composition	unit cell (lab-measured)
OsTa (I-43m, A12)	a = 9.773 Å
Al8C3N4	a = 3.211 Å
Ca2(H2O)8Al4Si12O32 (yugawaralite)	b = 13.972 Å, c = 10.039 Å
CsZnHoTe3 (orthorhombic, 153 K)	a = 4.376 Å, b = 16.721 Å, c = 11.582 Å
ZrSiTe (tetragonal)	a = 3.697 Å
AlN (film, cubic (c-AlN), strained film on MgO(100), 150 mJ, grown at 700 C)	a = 3.989 Å
Ru2B3 (P63/mmc, hexagonal)	a = 2.905 Å, c = 12.812 Å
MoSi2 (tetragonal)	a = 3.206 Å, c = 7.877 Å